Laboratory data

Co(OH)2 (P-3m1, CdI2 type) by measurement -> unit cell a = 3.18 Å, c = 4.61 Å